Values from experiment

Experiment gives AgInSe2 (at 2000 nm, along c) a refractive index of 2.6838.

Experiments find that CaSO4(H2O)2 (C2/c, at 589 nm, gypsum, single value for birefringent mineral) has a refractive index of 1.524.